{"formula": "Bi (rhombohedral, 298 K)", "source": "measured", "thermal conductivity [W/(m K)]": 7.9}
{"formula": "ReSi (293 K)", "source": "measured", "thermal conductivity [W/(m K)]": 24.7}